Measured properties

[experimental] Ni (film, electrodeposited): density = 8.92 g/cm³
[experimental] Ca(Ca0.5Os0.5)O3 (perovskite, from unit-cell volume): density = 5.159 g/cm³
[experimental] Ni3(AsO4)2(H2O)8 (annabergite): density = 3.05 g/cm³
[experimental] GaN (F-43m, zincblende): density = 6.095 g/cm³